Reported measurements

composition & method & unit cell \\
\hline
Cd0.1Fe1.9SnS4 (cubic) & experiment & a = 10.35 Å \\